By experiment, one obtains for Cu0.706Zn0.294 (373 K) a thermal conductivity of 128 W/(m K).
By experiment, one obtains for Zr (α, 293 K) a thermal conductivity of 22.7 W/(m K).
By experiment, one obtains for Ag0.809In0.142Cd0.049 (fcc, 573 K) a thermal conductivity of 76.6 W/(m K).
By experiment, one obtains for MgO (Fm-3m, NaCl structure) a thermal conductivity of 37 W/(m K).
By experiment, one obtains for MgO (ceramic, bulk density 3.21 g/cm3, 310.9 K) a thermal conductivity of 36.7 W/(m K).
Measurements on NaCl (grown from a melt, 83 K) yield a thermal conductivity of 34.3 W/(m K).
By experiment, one obtains for P (polycrystal, black, 200 K) a thermal conductivity of 18 W/(m K).
Measurements on C (graphene, suspended bilayer, in the basal plane) yield a thermal conductivity of 1896 W/(m K).
Measurements on GaN (film, from extrapolation of thermal resistances, uncertainty 33, 298 K) yield a thermal conductivity of 182 W/(m K).
Measurements on Co2B yield a thermal conductivity of 14 W/(m K).
Measurements on Fe0.65Ni0.35 (Invar, 36% Ni taken as weight percent) yield a thermal conductivity of 10.9 W/(m K).
By experiment, one obtains for In (polycrystal, 80 K) a thermal conductivity of 99 W/(m K).
By experiment, one obtains for Cu (573 K) a thermal conductivity of 380 W/(m K).
By experiment, one obtains for Zn (573 K) a thermal conductivity of 101 W/(m K).
Measurements on CaTiO3 (ceramic, 2.2% porosity, 750 K) yield a thermal conductivity of 3.6 W/(m K).
By experiment, one obtains for C (Fd-3m, diamond, synthetic, isotopically enriched, 0.07% 13C, 298 K) a thermal conductivity of 3320 W/(m K).
By experiment, one obtains for Ag (273 K) a thermal conductivity of 428 W/(m K).
Measurements on KBr (299 K) yield a thermal conductivity of 2.97 W/(m K).
By experiment, one obtains for Zr (polycrystal, 298 K) a thermal conductivity of 22.4 W/(m K).
By experiment, one obtains for Rh a thermal conductivity of 148 W/(m K).
By experiment, one obtains for Ag9TlTe5 (298 K) a thermal conductivity of 0.23 W/(m K).
Measurements on SiO2 (α-quartz, along c, 273 K) yield a thermal conductivity of 11.6 W/(m K).
By experiment, one obtains for GaSb a thermal conductivity of 44 W/(m K).
Measurements on Zn0.98Ga0.02O (ball-milled sample, 1273 K) yield a thermal conductivity of 5 W/(m K).
By experiment, one obtains for Au (500 K) a thermal conductivity of 302.9 W/(m K).
Measurements on BeO (ceramic, 99.6% purity) yield a thermal conductivity of 250 W/(m K).
By experiment, one obtains for CaCO3 (calcite, along c, 83 K) a thermal conductivity of 29.3 W/(m K).
Measurements on Bi (rhombohedral, 293 K) yield a thermal conductivity of 8 W/(m K).
By experiment, one obtains for KNO3 (sample pressed at 8000 atm, 273 K) a thermal conductivity of 2.1 W/(m K).
By experiment, one obtains for SiC (ceramic, hot isostatically pressed, >99.5% SiC, zero porosity, guideline value, 873 K) a thermal conductivity of 75 W/(m K).
By experiment, one obtains for TaC (fcc) a thermal conductivity of 22.2 W/(m K).
Measurements on Bi0.52Sb1.48Te3 (lattice part, p-type, I doped, 298 K) yield a thermal conductivity of 0.95 W/(m K).